In the laboratory, Ru ((0001) face, hcp, initial or plateau value at low coverage, for H2) shows a heat of adsorption of 120 kJ/mol. According to lab measurements, Pd (polycrystal, low coverage, for H2, 298 K) has a heat of adsorption of 117 kJ/mol. According to lab measurements, W ((111) face, single W adatom binding energy, derived from desorption field, for W) has a heat of adsorption of 580 kJ/mol. In the laboratory, Ni ((100) face, initial heat at near-zero coverage, attributed to defect sites, for N2) shows a heat of adsorption of 44 kJ/mol. According to lab measurements, SiO2 (silicalite (MFI), microporous pure-silica zeolite, zero loading, for N2) has a heat of adsorption of 17.5 kJ/mol. According to lab measurements, FeAsO4 (powder, butadiene, strong adsorption sites, for C4H6) has a heat of adsorption of 101.6 kJ/mol. In the laboratory, W (polycrystal, low coverage, for H2, 298 K) shows a heat of adsorption of 184 kJ/mol. In the laboratory, W (physisorption, small fractional coverage, for Xe) shows a heat of adsorption of 35 kJ/mol. In the laboratory, Ta (for O2) shows a heat of adsorption of 890 kJ/mol.